| compound | density [g/cm³], lab-measured |
|---|---|
| Y5S7 | 4.1 |
| U (Cmcm, α, 293 K) | 19 |
| Sm2S3 (γ) | 5.8 |
| La2O2S (293 K) | 5.9 |